compound, source, cohesive energy [kcal/mol]
VC, experimental, 338
"S (heat of atomization at 298 K, 298 K)", experimental, 66
"Al2O3 (enthalpy of atomisation at 298.15 K, 298.15 K)", experimental, 734.05
"K (heat of atomization, 300 K)", experimental, 21.5
"In (sublimation enthalpy at 25 C, 298 K)", experimental, 58.1
Cu, experimental, 80
"Ti (P63/mmc, hcp, enthalpy of atomization, 298 K)", experimental, 112.5
Eu (heat of sublimation), experimental, 44.2
"Ca (α, heat of sublimation at 25 C, 298 K)", experimental, 42.6
"As (enthalpy of formation of gaseous atoms at 298 K, 298 K)", experimental, 72
Si (298 K), experimental, 108
"Xe (Fm-3m, fcc)", experimental, 3.83
VB2 (derived from the formation enthalpy), experimental, 438.2
"Te (enthalpy of atomization at 298 K, 298 K)", experimental, 47
U (heat of sublimation), experimental, 126
"Sr (enthalpy of atomisation at 298 K, 298 K)", experimental, 39.1